formula	activation energy of diffusion (experimental) [kJ/mol]
SiO2 (for He, 773 K)	23
Pd (Einstein coefficient in beta hydride phase, extrapolated to zero hydrogen content and pressure, for H, 208 to 338 K)	27.1
Ca (for Ca, 773 to 1073 K)	161
CaS (ceramic, sulfur vapour pressure 80-100 kPa, for S)	243
Co (for Fe, 1396 to 1573 K)	249
Ni (for Ni)	284
MoSi2 (for Si)	240.8
ZrC (for C)	460
CaO (for Ca, 1173 to 1913 K)	338.6
NiO (for Co, 1358 to 1922 K)	226.77
Sn (for Ag, along [100], 400 to 510 K)	77
Nb (low-energy term of two-exponential fit, for Nb, 1353 to 2693 K)	349.6